Laboratory data

Measurements on Tb2Ti2O7 (Fd-3m, pyrochlore, including crystal-field contribution) yield a Curie-Weiss temperature of -19 K. Measurements on USb (Fm-3m, NaCl type) yield a Curie-Weiss temperature of 140 K. Measurements on ZnCr2S4 yield a Curie-Weiss temperature of 18 K. By experiment, one obtains for CoMn2O4 (quenched from 1250 C) a Curie-Weiss temperature of -550 K. Measurements on Cs4C60 yield a Curie-Weiss temperature of -5 K. Measurements on (NH4)2IrCl6 yield a Curie-Weiss temperature of -20 K. Measurements on Ce2Si yield a Curie-Weiss temperature of -46 K. By experiment, one obtains for Er2(SO4)3(H2O)8 a Curie-Weiss temperature of -6 K.